Values from experiment

In the laboratory, HfO2 (film, 1s, lattice oxygen (O-Hf) component, for O) shows a core-level binding energy of 530.27 eV.

In the laboratory, As2O5 (3d, for As) shows a core-level binding energy of 46.2 eV.

In the laboratory, CdS (film, 2p, as-deposited chemical bath film, C 1s at 284.8 eV, for S) shows a core-level binding energy of 162 eV.

According to lab measurements, Mn3N2 (I4/mmm, polycrystal, Mn 2p3/2, for Mn) has a core-level binding energy of 640.43 eV.